- NaF (Fm-3m, NaCl structure, isothermal pressure derivative of adiabatic modulus, 298 K): pressure derivative of the bulk modulus (experimental) 5.19
- PbTe (6-coordinate): pressure derivative of the bulk modulus (experimental) 5.4